Reported measurements

composition, source, cohesive energy [kJ/mol]
"B (atomisation enthalpy at 298 K, from the element's standard state, 298 K)", measured, 560
"Eu (atomisation enthalpy at 298 K from standard-state element, 298 K)", measured, 177.4
Ir, measured, 668
"Si (enthalpy of atomization of the standard state, 298 K)", measured, 452
"S (enthalpy of atomization at 25 C, 298 K)", measured, 280
"Zn (enthalpy of atomisation at 298.15 K, 298 K)", measured, 130.54
Ho (enthalpy of atomisation), measured, 300.8
"Th (atomization enthalpy of standard state, 298 K)", measured, 597.9
Au, measured, 368.2
PbO2 (298 K), measured, 970.7
"ZnSO4 (enthalpy of atomisation at 298.15 K, 298.15 K)", measured, 2389
"P (enthalpy of atomisation at 298.15 K, 298.15 K)", measured, 314.6
Sr (standard enthalpy of atomisation), measured, 164.4
"CuS (standard enthalpy of atomisation at 298 K, 298 K)", measured, 670.2
"In (sublimation enthalpy at 298 K, 298 K)", measured, 243.3
"Bi (atomization enthalpy at 0 K, 0 K)", measured, 210
"Al (enthalpy of atomization from standard state, 298 K)", measured, 313.8
Y (atomisation enthalpy), measured, 421
"Ra (enthalpy of atomisation at 298.15 K, 298.15 K)", measured, 159
Ti (standard atomisation enthalpy), measured, 470
"B (enthalpy of atomization at 298 K, 298 K)", measured, 565
"Cd (enthalpy of atomization at 298.15 K, 298.15 K)", measured, 112
Be (standard enthalpy of atomization), measured, 321
"La (atomisation enthalpy at 298 K, 298 K)", measured, 423
"LiF (atomization energy of the solid, per formula unit)", measured, 852
"Dy (P63/mmc, hcp, sublimation enthalpy at 298 K, 298 K)", measured, 290.4
"Tm (hexagonal, heat of sublimation, 298 K)", measured, 243.7
"In (atomisation enthalpy at 298 K from standard-state element, 298 K)", measured, 243
"Yb (atomisation enthalpy at 298 K from standard-state element, 298 K)", measured, 155.6
"Pt (Fm-3m, fcc, sublimation enthalpy at 298 K, 298 K)", measured, 565.3
"S (heat of atomization at 25 C, 298 K)", measured, 277
"Zn (sublimation enthalpy at 298.15 K, 298 K)", measured, 131